Mo by measurement -> Young's modulus 312 GPa
ZnS (polycrystal, hot-pressed) by measurement -> Young's modulus 96.5 GPa
SiC (ceramic, α, injection molded sintered, secant modulus, not corrected for porosity, 298 K) by measurement -> Young's modulus 385 GPa
Y (derived from other measured elastic data) by measurement -> Young's modulus 66.3 GPa
C (film, diamond, epitaxial CVD film, heavily boron-doped (2.9 mass% B), single indentation at 156 nm depth) by measurement -> Young's modulus 914.6 GPa
Cu (polycrystal, cold-rolled then recrystallized textured sheet, in sheet plane, along 45 deg to rolling direction) by measurement -> Young's modulus 121 GPa
Ti0.473Ni0.527 (amorphous, film, approximate value) by measurement -> Young's modulus 93 GPa
SiO2 (amorphous, fused silica, bulk) by measurement -> Young's modulus 70 GPa
Ni (Fm-3m, fcc, 298 K) by measurement -> Young's modulus 202 GPa
TiB2 (ceramic, hot-pressed) by measurement -> Young's modulus 570 GPa
Si3N4 (ceramic) by measurement -> Young's modulus 320 GPa
Ba0.97Pb0.03TiO3 (ceramic, composition converted from mass percent) by measurement -> Young's modulus 114 GPa
Mo (metal fibre) by measurement -> Young's modulus 329 GPa
P (black phosphorus, few-layer nanosheet, along armchair) by measurement -> Young's modulus 27.2 GPa
Fe (whisker, along its axis) by measurement -> Young's modulus 193.1 GPa
Al (commercial purity, 99.5%) by measurement -> Young's modulus 70 GPa